Reported measurements

composition, source, formation enthalpy [kJ/mol]
Ca(ClO4)2(H2O)4, experimental, -1950
ZnBr2, experimental, -330
"Pb0.3In0.7 (β, solid solution from solid In and solid Pb, 315 K)", experimental, 1.1
TiB2 (298 K), experimental, -293
AlCl3 (CrCl3 type), experimental, -707
"BeO (hexagonal, 298 K)", experimental, -599
"SnSe2 (hexagonal, 298 K)", experimental, -125
NaBH4 (cubic), experimental, -192
"NaClO3 (P213, G0_3, 298 K)", experimental, -359
"AlCl3(H2O)6 (trigonal, 298.15 K)", experimental, -2690
ZnSeO4(H2O) (298.15 K), experimental, -983
HfO2 (298 K), experimental, -1120
CaTiSiO5 (titanite), experimental, -2600
"(UO2)2Cl3 (powder, 298.15 K)", experimental, -2400
FeBr2 (298.15 K), experimental, -249
Se2O5 (298.15 K), experimental, -415
SnO (298 K), experimental, -286
"LiBr (cubic, 298 K)", experimental, -350
"Mn3O4 (α, 298 K)", experimental, -1390
MgO (298 K), experimental, -610
NaBH4 (298.15 K), experimental, -192
Rb2WCl6 (298 K), experimental, -1430
"Mg5Al2Si3O10(OH)8 (7Å-clinochlore, 298 K)", experimental, -8840
Cs2SO4 (298 K), experimental, -1420